compound & method & unit cell \\
\hline
Li2HgTl (Pm-3m, CsCl type) & experiment & a = 3.361 Å \\
Sr2InF7 (monoclinic) & experiment & a = 5.466 Å, b = 12.243 Å, c = 8.255 Å \\
Li2BeSiO4 (γ, quenched from 1100 C) & experiment & a = 6.853 Å, b = 6.927 Å, c = 6.125 Å \\
Fe3C (cohenite) & experiment & a = 4.53 Å, b = 5.08 Å, c = 6.75 Å \\
Sr0.84Nd0.16CuO2 (film, tetragonal infinite layer, epitaxial on (100) SrTiO3, along c) & experiment & c = 3.31 Å \\
NaNH4SeO4(H2O)2 (phase II, monoclinic, monoclinic, unique axis c, 148 K) & experiment & a = 8.401 Å, b = 13.091 Å, c = 6.205 Å \\
CaSe (host lattice for dilute Eu2+ doping) & experiment & a = 5.91 Å \\
Ba3Sm(PO4)3 (I-43d, powder, eulytite) & experiment & a = 10.473 Å \\
NiSb (P63/mmc, breithauptite, NiAs type) & experiment & c = 5.133 Å \\
Pb5Sn3Sb2S14 (franckeite) & experiment & a = 46.9 Å, b = 5.82 Å, c = 17.3 Å \\
CuMg0.5Mn1.5O4 (spinel) & experiment & a = 8.31 Å \\
TaSe2 (trigonal prismatic coordination) & experiment & a = 3.437 Å \\
BaAl2Si2O8 (paracelsian) & experiment & a = 9.08 Å, b = 9.58 Å, c = 8.58 Å \\
TbH2.24 (β (cubic, fluorite-derived), 300 K) & experiment & a = 5.238 Å \\
Mg1.0Si1.7O6H3.0 (P-31m, phase D) & experiment & a = 4.754 Å, c = 4.327 Å \\
Ba (bcc, 298 K) & experiment & a = 5.01 Å \\
Tb2Sn2O7 (Fd-3m, pyrochlore) & experiment & a = 10.428 Å \\
(NH4)2Fe(SO4)2(H2O)6 (H4_4 ((NH4)2Mg(SO4)2(H2O)6 type)) & experiment & a = 9.28 Å, b = 12.57 Å, c = 6.22 Å \\
CsPrGeS4 (orthorhombic) & experiment & a = 6.541 Å, b = 6.793 Å, c = 17.812 Å \\
Mg3P2 (Mn2O3 type) & experiment & a = 12.01 Å \\
Eu2Os3B5 & experiment & a = 13.26 Å, b = 4.071 Å, c = 8.001 Å \\
BaZrO3 (cubic perovskite type) & experiment & a = 4.192 Å \\
Cu2CdSnSe4 (tetragonal) & experiment & a = 5.814 Å \\
Y (293 K) & experiment & a = 3.65 Å, c = 5.73 Å \\
Na2Ga2GeSe6 (orthorhombic) & experiment & a = 12.985 Å, b = 23.88 Å, c = 7.585 Å \\
Yb4Zr3O12 (R-3) & experiment & a = 9.65 Å, c = 9.02 Å \\
MnS (P63mc, γ, wurtzite, 298 K) & experiment & a = 3.987 Å \\
TbCrO3 (orthorhombic) & experiment & c = 7.576 Å \\
Ce0.8Th0.2 (Fm-3m, polycrystal, γ (fcc), just above first-order γ-α transition, 140 K) & experiment & a = 5.13 Å \\
Eu2SnS5 (orthorhombic) & experiment & a = 4.1 Å, b = 15.621 Å, c = 11.507 Å \\
Ca12Al14O32(OH)2 & experiment & a = 11.976 Å \\
(MgO)(Al2O3)1.21 (Fd-3m, ceramic, spinel, undoped) & experiment & a = 8.065 Å \\